Laboratory data

| formula | piezoelectric coefficient e33 [C/m²], experimental |
|---|---|
| Ba0.917Ca0.083TiO3 (ceramic, poled, 298 K) | 13.5 |
| CdS (P63mc, wurtzite) | 0.41 |